Experiment gives CaSi5Al2O14(H2O)4 (at 589 nm, epistilbite, least principal value) a refractive index of 1.505.
Experiment gives As40S60 (amorphous, at 3000 nm) a refractive index of 2.415.
Experiments find that Ag (at 640 nm) has a refractive index of 0.0542.
Experiments find that NaSi2AlO6(H2O)3 (at 589 nm, gmelinite, middle principal value) has a refractive index of 1.46.